Q: What transition pressure has been measured for ZnSe (metallization)?
A: 13 GPa.

Task: give the experimental result for Yb (to ccp structure, on compression).
Answer: transition pressure 53 GPa

Task: give the experimental result for NH4F (I, to NH4F II, 298 K).
Answer: transition pressure 0.36 GPa

Task: give the experimental result for CuScO2 (delafossite, onset).
Answer: transition pressure 13 GPa